Measurements on In2S3 (P-3m1, γ, layered, stabilised with Sb) yield a density of 4.8 g/cm³.

By experiment, one obtains for Sb4O4(SO4)(OH)2 (klebelsbergite, calculated from X-ray cell) a density of 4.69 g/cm³.

Measurements on Ba3Cu2O4Cl2 (Pmma, X-ray density, 127 K) yield a density of 5.44 g/cm³.

Measurements on HfSiO4 (I41/amd, hafnon, zircon type) yield a density of 7 g/cm³.

Measurements on NiS2 (Pa-3, 300 K) yield a density of 4.435 g/cm³.

By experiment, one obtains for Rh2O3 (R-3c, D5_1 type) a density of 8.2 g/cm³.

By experiment, one obtains for CaAl4O7 (monoclinic) a density of 2.9 g/cm³.

Measurements on Nd yield a density of 7.009 g/cm³.

Measurements on Pt (face centered cubic, 293 K) yield a density of 21.45 g/cm³.

Measurements on TiO2 (I41/amd, anatase, given as relative density) yield a density of 3.84 g/cm³.

Measurements on Ni0.9328Cr0.0672 (furnace-cooled from 1273 K, 293 K) yield a density of 8.86 g/cm³.

By experiment, one obtains for NiAs2 (pararammelsbergite, 298 K) a density of 7.24 g/cm³.